{"formula": "Nb2O5", "source": "measured", "density [g/cm³]": 4.6}